Reported measurements

Cd3As2 (I41cd, α, tetragonal, 300 K) was studied experimentally, and its unit cell equals a = 12.68 Å.
As measured, NiO (Fm-3m, NaCl-type, pseudocubic, slight rhombohedral distortion below Neel temperature, 300 K) is found to have a unit cell of a = 4.177 Å.
Ba(Sc0.5Sb0.5)O3 (cubic perovskite) was studied experimentally, and its unit cell equals a = 8.197 Å.
Cd3Nd (Fm-3m, Fe3Al type (D0_3)) was studied experimentally, and its unit cell equals a = 7.182 Å.
Ge0.78Sn0.22 (Fd-3m, film, diamond, approximate composition, microcrystalline, some beta-Sn precipitates, pulsed laser annealed) was studied experimentally, and its unit cell equals a = 5.838 Å.
As measured, Li62Na30Al92Si100O384 (Fd-3, zeolite X, dehydrated, 548 K) is found to have a unit cell of a = 24.75 Å.
KAl(HP3O10) (monoclinic) was studied experimentally, and its unit cell equals a = 11.619 Å, b = 4.905 Å, c = 8.614 Å.
Ba(N3)2 (monoclinic, 298 K) was studied experimentally, and its unit cell equals a = 9.59 Å, b = 4.39 Å, c = 5.42 Å.
FeCr2S4 (Fd-3m, spinel) was studied experimentally, and its unit cell equals a = 10 Å.
As measured, (NH4)4Mo8O26(H2O)4 (triclinic, formed by drying the 5-hydrate in air) is found to have a unit cell of a = 9.769 Å, b = 9.832 Å, c = 7.848 Å.
As measured, Fe1.87V0.13P (Fe2P-based solid solution, 4.5 wt% V) is found to have a unit cell of a = 5.86 Å, c = 3.49 Å.
As measured, Li1.259Mn0.593Ni0.074Co0.074O2 (R-3m, powder, layered alpha-NaFeO2 type, average hexagonal cell, Li2MnO3-type ordering present) is found to have a unit cell of a = 2.849 Å, c = 14.239 Å.
V0.5Ti0.45Zr0.05 (polycrystal, bcc, as cast) was studied experimentally, and its unit cell equals a = 3.148 Å.
BaTiO3 (tetragonal) was studied experimentally, and its unit cell equals a = 3.99 Å, c = 4.04 Å.
As measured, Np3Se4 (I-43d, Th3P4 type) is found to have a unit cell of a = 8.83 Å.
PbUO4 (Fm-3m, fluorite type) was studied experimentally, and its unit cell equals a = 5.6 Å.